Measured properties

By experiment, one obtains for Al4SiO8 (Pbam, mullite, approximate, 1273 K) a microindentation hardness of 10 GPa.
Measurements on Cd0.9Zn0.1Te yield a microindentation hardness of 0.45 GPa.
Measurements on ZrB2 yield a microindentation hardness of 26 GPa.
Measurements on Mo2C (hexagonal) yield a microindentation hardness of 15 GPa.
Measurements on BeO (load 0.98 N) yield a microindentation hardness of 12.29 GPa.
Measurements on Al2O3 (R-3c, corundum, synthetic, indenter axis perpendicular to crystal main axis, load 0.98 N, in the basal plane) yield a microindentation hardness of 21.575 GPa.
By experiment, one obtains for GaAs (300 K) a microindentation hardness of 6.4 GPa.
Measurements on SiO2 yield a microindentation hardness of 11 GPa.
Measurements on NiSi2 (load 0.5 N, 293 K) yield a microindentation hardness of 10.19 GPa.
Measurements on Cu2CdSnS4 (I-42m, stannite, 300 K) yield a microindentation hardness of 2.2 GPa.
By experiment, one obtains for TiN a microindentation hardness of 20 GPa.
By experiment, one obtains for Y2O3 (ceramic) a microindentation hardness of 6.6 GPa.
By experiment, one obtains for NiSi a microindentation hardness of 4 GPa.
Measurements on TaB2 (ceramic) yield a microindentation hardness of 25 GPa.
By experiment, one obtains for SiC (β) a microindentation hardness of 33.4 GPa.
Measurements on GaAs (F-43m, sphalerite) yield a microindentation hardness of 7.5 GPa.